{"formula": "BaTiO3 (polished crystal, whole crystal becomes ferroelectric, after long anneal in paraelectric phase)", "source": "lab-measured", "ferroelectric Curie temperature [K]": 403.5}
{"formula": "LiTaO3 (congruent composition, Li/Ta = 0.942)", "source": "lab-measured", "ferroelectric Curie temperature [K]": 874}
{"formula": "Ba0.54Sr0.46Ti0.9Ga0.05Ta0.05O3 (ceramic, perovskite, broadened permittivity maximum at 100 kHz, approximate)", "source": "lab-measured", "ferroelectric Curie temperature [K]": 250}
{"formula": "Ni3B7O13Cl (boracite, cubic -43m to orthorhombic mm2 transition)", "source": "lab-measured", "ferroelectric Curie temperature [K]": 610}
{"formula": "Ba0.96La0.02667TiO3 (ceramic)", "source": "lab-measured", "ferroelectric Curie temperature [K]": 318}
{"formula": "BiFeO3", "source": "lab-measured", "ferroelectric Curie temperature [K]": 1050}
{"formula": "BaTiO3 (transition or Curie-Weiss temperature, source does not distinguish)", "source": "lab-measured", "ferroelectric Curie temperature [K]": 393}
{"formula": "BaTiO3", "source": "lab-measured", "ferroelectric Curie temperature [K]": 400}